Values from experiment

- Nb2Al: superconducting temperature (measured) 0.74 K
- Rh5P4: superconducting temperature (measured) 1.22 K
- Tl2Ba2Ca2Cu3O10 (bulk superconductivity): superconducting temperature (measured) 125 K
- Hf (crystalline element): superconducting temperature (measured) 0.13 K
- K1.5Rb1.5C60 (Fm-3m, fcc): superconducting temperature (measured) 22.15 K
- Al (zero field): superconducting temperature (measured) 1.171 K
- Co4Sc5Si10 (tP38, Co4Sc5Si10 type): superconducting temperature (measured) 5 K
- ErBaSrCu3O7: superconducting temperature (measured) 82 K
- Ta0.395Nb0.395Hf0.07Zr0.07Ti0.07 (Im-3m, film, bcc): superconducting temperature (measured) 6.2 K
- Rb2CsC60: superconducting temperature (measured) 31.8 K
- La1.85Sr0.15CuO4 (I4/mmm, K2NiF4 type): superconducting temperature (measured) 34 K
- HfRe2 (P63/mmc, C14): superconducting temperature (measured) 5.61 K
- HgBa2Ca2Cu3O8 (optimum hole doping, oxygen content 8+x): superconducting temperature (measured) 133 K
- Bi2Sr2CaCu2O8 (Bi2212, body-centred tetragonal, maximum Tc of the compound): superconducting temperature (measured) 85 K
- La3Ru8B6: superconducting temperature (measured) 3.2 K
- KOs2O6 (pyrochlore): superconducting temperature (measured) 10 K
- Nb3Ge (Pm-3n, A15, onset, broad transition, CVD sample): superconducting temperature (measured) 21.8 K
- LuNi2B2C: superconducting temperature (measured) 15.5 K
- YBa2Cu4O8 (ceramic, 124 phase, diamagnetic onset): superconducting temperature (measured) 80 K
- Al: superconducting temperature (measured) 1.13 K
- PbTl0.12: superconducting temperature (measured) 6.88 K
- Pt2Y3: superconducting temperature (measured) 0.9 K
- Zn (pure bulk): superconducting temperature (measured) 0.875 K
- Sm1.2Ba1.8Cu3O7.09 (tetragonal 1-2-3, onset): superconducting temperature (measured) 47 K